Laboratory data

- Fe3Si2O8 (laihunite, unique axis a, alpha 90.87 deg): unit cell (lab-measured) a = 4.81 Å, b = 10.21 Å, c = 5.81 Å
- Dy2(MoO4)3: unit cell (lab-measured) a = 10.33 Å, b = 10.35 Å, c = 10.61 Å
- ScS (Fm-3m, NaCl type): unit cell (lab-measured) a = 5.17 Å
- Tl4SnS4 (monoclinic): unit cell (lab-measured) c = 15.4 Å
- NpS (Fm-3m, NaCl type, 298 K): unit cell (lab-measured) a = 5.53 Å
- NdMn2O5: unit cell (lab-measured) a = 7.51 Å, b = 8.63 Å, c = 5.71 Å
- Cu0.5Co1.25Sn1.25S4 (cubic): unit cell (lab-measured) a = 10.21 Å
- BaTiO3 (tetragonal perovskite): unit cell (lab-measured) a = 3.99 Å, c = 4.03 Å
- TbMn2Si2 (I4/mmm, powder, ThCr2Si2 type): unit cell (lab-measured) a = 3.93 Å, c = 10.47 Å
- CaF2(Al2O3)5 (powder, hexagonal): unit cell (lab-measured) a = 5.53 Å, c = 21.79 Å
- Ag2Al (P63/mmc, γ, A3): unit cell (lab-measured) a = 2.9 Å
- Pt2Sn3 (P63/mmc): unit cell (lab-measured) a = 4.33 Å, c = 12.97 Å
- NiTe (P63/mmc, NiAs type, 298 K): unit cell (lab-measured) a = 3.96 Å, c = 5.36 Å
- GeAs (SiAs type): unit cell (lab-measured) a = 15.52 Å, b = 3.77 Å, c = 9.46 Å
- CaCoSi2O6 (clinopyroxene): unit cell (lab-measured) a = 9.81 Å, b = 8.95 Å, c = 5.24 Å
- CdTiO3 (R-3, powder, ilmenite): unit cell (lab-measured) a = 5.23 Å, c = 14.82 Å
- K3Nb5O11(PO4)2 (R-3c): unit cell (lab-measured) a = 13 Å, c = 53.74 Å
- Ba(Pb0.33Ta0.67)O3 (perovskite): unit cell (lab-measured) a = 4.25 Å
- MgIn2S4 (Fd-3m, spinel, inverse spinel): unit cell (lab-measured) a = 10.71 Å
- TaS2 (P-3m1, 1T, subcell, modified by charge density waves): unit cell (lab-measured) a = 3.37 Å, c = 5.85 Å
- Cs2Mo6Te6 (P63/m): unit cell (lab-measured) a = 10.08 Å, c = 4.6 Å
- V6O13 (high-temperature monoclinic, 298 K): unit cell (lab-measured) a = 11.92 Å, b = 3.68 Å, c = 10.15 Å
- Fe3C (cohenite): unit cell (lab-measured) a = 4.53 Å, b = 5.08 Å, c = 6.75 Å
- LaFe0.97Zn0.03O3 (powder, orthorhombic perovskite, Pbnm): unit cell (lab-measured) a = 5.55 Å, b = 5.56 Å, c = 7.85 Å
- InCl (β (yellow, cubic)): unit cell (lab-measured) a = 12.37 Å
- RbTlF4: unit cell (lab-measured) b = 8.36 Å, c = 6.24 Å
- Eu6S(BO3)4 (P63mc): unit cell (lab-measured) a = 10.59 Å, c = 6.82 Å
- Mg(H2O)6SnF6 (J6_1 type): unit cell (lab-measured) a = 9.79 Å, c = 10.04 Å
- Mn0.90Cu0.10 (tetragonally distorted face-centred cell, 306 K): unit cell (lab-measured) a = 3.75 Å
- Sm6CdGe2S14 (rhombohedral): unit cell (lab-measured) a = 10.05 Å
- SiC (8H2 (chhh stacking)): unit cell (lab-measured) a = 3.08 Å
- Cu3B7O13Br (boracite, 295 K): unit cell (lab-measured) a = 11.96 Å